Laboratory data

SrCl2 (for Cl, 453 to 933 K) | experimental | Frenkel pair formation energy 1.8 eV
CaF2 (anion Frenkel formation enthalpy, for F, 300 to 1200 K) | experimental | Frenkel pair formation energy 2.74 eV
Cr2O3 (derived from doped-sample data via defect model, for Cr) | experimental | Frenkel pair formation energy 4.58 eV
CaF2 (anion Frenkel pair formation enthalpy, for F, 870 to 1100 K) | experimental | Frenkel pair formation energy 3 eV
SrF2 (Fm-3m, fluorite, anion Frenkel pair enthalpy, for F) | experimental | Frenkel pair formation energy 2.3 eV
AgBr (for Ag) | experimental | Frenkel pair formation energy 1.2 eV
AgBr (cation Frenkel defect, formation enthalpy, for Ag, 443 to 518 K) | experimental | Frenkel pair formation energy 1.14 eV
CdTe (F-43m, zincblende, for Cd) | experimental | Frenkel pair formation energy 1.04 eV
AgBr (cation Frenkel defect, enthalpy, for Ag) | experimental | Frenkel pair formation energy 1.13 eV
Cu (approximate, low-temperature recovery after irradiation, for Cu) | experimental | Frenkel pair formation energy 5.5 eV
PbF2 (Fm-3m, β, anion Frenkel pair, for F) | experimental | Frenkel pair formation energy 1 eV
PbF2 (Fm-3m, β, fluorite, 100 ppm La3+ doped, for F) | experimental | Frenkel pair formation energy 1.14 eV
Cr2O3 (for Cr, 1313 to 1823 K) | experimental | Frenkel pair formation energy 3.9 eV
Fe (α, electron irradiated, for Fe) | experimental | Frenkel pair formation energy 6.6 eV
UO2 (for O) | experimental | Frenkel pair formation energy 3 eV
BaF2 (for F) | experimental | Frenkel pair formation energy 1.91 eV